formula, source, Curie-Weiss temperature [K]
TbP (fit above 8 K), measured, 1
Li2Mn2(MoO4)3 (Curie-Weiss fit over 4.2-300 K), measured, -61